compound, source, refractive index
"NaAlSi2O6 (at 589 nm, jadeite, mean index of gem material)", experimental, 1.66
"MgF2 (at 500 nm, along c)", experimental, 1.39